- Na3CeSi6O15(H2O)6 (sazhinite): density (lab-measured) 2.61 g/cm³
- I (I2 molecular solid, 298 K): density (lab-measured) 4.93 g/cm³
- NbNi2Sn (Fm-3m, powder, AlCu2Mn type): density (lab-measured) 9.34 g/cm³
- Na2Fe(CN)5NO(H2O)2 (290 K): density (lab-measured) 1.6803 g/cm³
- EuCl2 (Pnma, PbCl2 type, 298 K): density (lab-measured) 4.871 g/cm³
- Li3Sb (α, X-ray density): density (lab-measured) 2.98 g/cm³
- Na2CaZrSi2O7F2 (P21/c, burpalite): density (lab-measured) 3.33 g/cm³
- Si3N4 (P63/m, powder, β, X-ray density): density (lab-measured) 3.198 g/cm³
- Bi2Te3 (R-3m, tetradymite, solid at the melting point, 858 K): density (lab-measured) 7.5 g/cm³
- Pt: density (lab-measured) 21.16 g/cm³
- ThMoB4 (Cmmm, X-ray density): density (lab-measured) 9.05 g/cm³
- PbFe12O19 (P63/mmc, magnetoplumbite, 298 K): density (lab-measured) 5.6 g/cm³